Reported measurements

compound	elastic constant C44 (experimental) [GPa]
KBr (Fm-3m, NaCl structure, adiabatic, 298 K)	5.1
Y (hexagonal, adiabatic, 300 K)	24